## ZnS (linear coefficient)
Measured results
pressure slope of the gap: 64 meV/GPa

## Ge (indirect gap)
Measured results
pressure slope of the gap: 50 meV/GPa